ZnS (P63mc, wurtzite, 298.15 K) | experimental | formation enthalpy -203.8 kJ/mol
FeI2 (298 K) | experimental | formation enthalpy -113 kJ/mol